[measured] UN (Fm-3m, rock-salt (B1), X-ray density): density = 14.32 g/cm³